Measured properties

In the laboratory, CaTiO3 (perovskite, artificial crystals, specific gravity) shows a density of 4.1 g/cm³.
In the laboratory, AgFeS2 (I-42d, lenaite) shows a density of 4.6 g/cm³.
In the laboratory, Y2La2Ge3S12 (calculated from X-ray cell) shows a density of 4.1409 g/cm³.
In the laboratory, Pb2B2S5 (tetragonal, directly measured, not X-ray) shows a density of 5.4 g/cm³.
According to lab measurements, Sn (gray, cubic) has a density of 5.75 g/cm³.
In the laboratory, Ar (solid, solid at low temperature) shows a density of 1.65 g/cm³.
According to lab measurements, Sb2Te3 (R-3m, tetradymite) has a density of 6.44 g/cm³.
According to lab measurements, UO2 (Fm-3m, fluorite) has a density of 10.75 g/cm³.
In the laboratory, PSBr3 shows a density of 2.8 g/cm³.
According to lab measurements, Zn (hexagonal) has a density of 7.279 g/cm³.
In the laboratory, As (yellow, cubic (As4), 291 K) shows a density of 2.026 g/cm³.
According to lab measurements, MgAl2O4 (Fd-3m, spinel, natural gem spinel) has a density of 3.6 g/cm³.
According to lab measurements, Ca5(SiO4)2(CO3) (P21/c, spurrite) has a density of 3.01 g/cm³.
In the laboratory, Mg(IO3)2(H2O)4 (286.65 K) shows a density of 3.3 g/cm³.
According to lab measurements, RbNa3(MoO4)2(H2O)9 (298 K) has a density of 2.14 g/cm³.
According to lab measurements, Na3Mn5Si8O24 (C2/m, ungarettiite, from X-ray cell) has a density of 3.45 g/cm³.
According to lab measurements, EuBr2 has a density of 5.44 g/cm³.
In the laboratory, Ag3I(NO3)2 (P212121) shows a density of 5.16 g/cm³.
According to lab measurements, K3Na(SO4)2 (aphthitalite) has a density of 2.7 g/cm³.
According to lab measurements, SiO2 (α-quartz (high, hexagonal), high-temperature form, stable above 573 C) has a density of 2.533 g/cm³.
According to lab measurements, CsBr (Tl-activated) has a density of 4.44 g/cm³.
According to lab measurements, KCaMgAl5Si13O36(H2O)15 (P-6m2, offretite, calculated from X-ray cell) has a density of 2.09 g/cm³.
According to lab measurements, Rh2P has a density of 9.367 g/cm³.
According to lab measurements, TaC (face-centred cubic) has a density of 14.3 g/cm³.